Experimental results

La2CuO4 (Cmce, powder, orthorhombic, extrapolated to 0 K, for Cu) | measured | ordered moment 0.5 μB
UPt3 (tiny ordered moment, growth stops at superconducting onset, for U) | measured | ordered moment 0.02 μB